Values from experiment

Task: give the experimental result for Er0.7Pr0.3 (polycrystal, averaged over Er and Pr atoms).
Answer: effective paramagnetic moment 8.2 μB

Task: give the experimental result for Fe6W6C (Fd-3m, polycrystal, Ni6Mo6C type, for Fe).
Answer: effective paramagnetic moment 1.5 μB

Q: What effective paramagnetic moment has been measured for TmAu (Pm-3m, CsCl type, for Tm)?
A: 7.32 μB.

Q: What effective paramagnetic moment has been measured for Cs2OsCl6 (for Os, 298 K)?
A: 1.47 μB.